Laboratory data

- Ca2(In0.5Fe0.5)(PO4)(HPO4)2(H2O): monoclinic angle β (experimental) 113.62 °
- MnSO4(H2O)7 (mallardite): monoclinic angle β (experimental) 105.6 °
- Sr2GdBiO6 (double perovskite): monoclinic angle β (experimental) 90.15 °
- WOF4 (monoclinic): monoclinic angle β (experimental) 95.4 °
- AgAsS2 (smithite): monoclinic angle β (experimental) 101.2 °
- Pb2Cu(PO4)(CrO4)(OH) (vauquelinite, P21/n setting): monoclinic angle β (experimental) 93.97 °
- Mn4AsSi3O12(OH) (tiragalloite): monoclinic angle β (experimental) 95.7 °
- S4N4Cl2: monoclinic angle β (experimental) 108.46 °